compound	bond length (lab-measured) [Å]
Tl2CO3 (shortest of several distances, for C-O)	1.2
SiF4 (I-43m, for Si-F)	1.6